Some typical values of the band gap are 2.32 eV for Ca2SnS4, 0 eV for CaAu5, 0 eV for Ca3Ge13Rh4 and 2.7 eV for CaLa2S4.